K2Hg3Sn2S8 has a band gap of 2.4 eV. The accepted value for the band gap of KInSnS4 is 2.3 eV. How wide is the band gap in PbGa2S4? It's approximately 2.38 eV. For Ba4Ge3S9Cl2, the band gap is around 2.91 eV.